## Y6Fe23 (Fm-3m, Th6Mn23 type)
Experimental results
magnetic order: ferromagnetic

## Pr0.6Ca0.4MnO3 (charge-ordered)
Experimental results
magnetic order: antiferromagnetic